Laboratory data

Q: What unit cell has been measured for Ag0.858In0.142 (powder, 315 K)?
A: a = 4.134 Å.

Q: What unit cell has been measured for MgSiO3 (clinoenstatite)?
A: a = 9.607 Å, b = 8.815 Å, c = 5.169 Å.

Task: give the experimental result for La2O2SO4 (orthorhombic).
Answer: unit cell b = 4.206 Å

Q: What unit cell has been measured for EuThF6 (P-3c1, LaF3 type)?
A: a = 7.124 Å, c = 7.36 Å.

Q: What unit cell has been measured for MoS2 (R3m, 3R)?
A: a = 3.163 Å, c = 18.37 Å.

Q: What unit cell has been measured for SrW0.5Ni0.5O3 (tetragonal perovskite, cell of 4 formula units)?
A: a = 5.575 Å, c = 7.918 Å.

Task: give the experimental result for F2 (Pm-3n, β).
Answer: unit cell a = 6.67 Å

Q: What unit cell has been measured for K2NbO3F (I4/mmm, powder, K2NiF4 type)?
A: a = 3.956 Å, c = 13.67 Å.